Values from experiment

[experimental] CsBi4Te6 (C2/m, perpendicular to needle growth axis, along perpendicular to b): thermal conductivity = 0.6 W/(m K)
[experimental] Nb (as received, RRR about 56, 4.2 K): thermal conductivity = 11.2 W/(m K)
[experimental] S (α, 293 K): thermal conductivity = 0.27 W/(m K)
[experimental] NbCoSb (polycrystal, half-Heusler, total, hot pressed at 1000 C, about 94% dense, 298 K): thermal conductivity = 7 W/(m K)
[experimental] Be2C (cubic): thermal conductivity = 20.9 W/(m K)
[experimental] LaMgAl11O19 (P63/mmc, hexagonal, along c): thermal conductivity = 2.68 W/(m K)
[experimental] Bi0.5Sb1.5Te3 (lattice part, p-type, excess Te, 298 K): thermal conductivity = 0.9 W/(m K)
[experimental] CaCO3 (calcite, approximate value for rock-forming mineral): thermal conductivity = 3.1 W/(m K)
[experimental] Ti (polycrystal, commercially pure, ASTM grade 4, 293 K): thermal conductivity = 17.4 W/(m K)
[experimental] SiO2 (amorphous, fused quartz, 293 K): thermal conductivity = 1.5 W/(m K)
[experimental] Ca2FeAl2Si3O12(OH) (polycrystal, epidote, 298 K): thermal conductivity = 2.82 W/(m K)
[experimental] AlN (ceramic, sintered substrate): thermal conductivity = 120 W/(m K)
[experimental] Al2TiO5 (ceramic): thermal conductivity = 1.5 W/(m K)
[experimental] Al6Si2O13 (ceramic, mullite, 1273 K): thermal conductivity = 3.7 W/(m K)
[experimental] Zr (473 K): thermal conductivity = 19.6 W/(m K)
[experimental] C (Fd-3m, diamond, highest reported value, 298 K): thermal conductivity = 2200 W/(m K)